compound & method & unit cell \\
\hline
Zr0.9482Y0.0518O1.9741 (monoclinic, hydrothermally treated, then reheated at 1300 C in air to remove OH) & experiment & a = 5.17 Å, b = 5.19 Å, c = 5.32 Å \\
SiO2 (P6222, high-quartz) & experiment & a = 5.04 Å, c = 5.46 Å \\
CaAl2(PO4)2(OH)2(H2O) (gatumbaite) & experiment & a = 6.91 Å, b = 5.09 Å, c = 10.76 Å \\
Al65Cu15Rh20 (decagonal quasicrystal, rounded period along tenfold axis, along c) & experiment & c = 4 Å \\
Tl2Mo6Te6 (P63/m) & experiment & a = 9.44 Å \\
MoO3 (layered MoO3 structure, 298 K) & experiment & b = 13.94 Å \\
Sb (R-3m, A7, hexagonal axes, 299 K) & experiment & a = 4.31 Å, c = 11.27 Å \\
Nb (film, cubic, pulsed laser deposited on MgO (100) at 600 °C) & experiment & a = 3.33 Å \\
LuF3 (orthorhombic) & experiment & a = 6.15 Å, b = 6.76 Å, c = 4.47 Å \\
Ho2SiO4Se & experiment & a = 6.01 Å, b = 6.94 Å, c = 10.79 Å \\
RbHg11 (cubic) & experiment & a = 9.73 Å \\
FeSb2S4 (berthierite) & experiment & a = 11.42 Å, c = 3.77 Å \\
ThSiO4 (huttonite) & experiment & a = 6.78 Å, b = 6.97 Å, c = 6.5 Å \\
UO3(H2O)2 (β) & experiment & a = 13.98 Å, b = 16.66 Å, c = 14.74 Å \\
ZnO (P63mc, zincite) & experiment & a = 3.26 Å \\
Na7U6F31 (R-3, rhombohedral, hexagonal axes) & experiment & a = 14.72 Å, c = 9.84 Å \\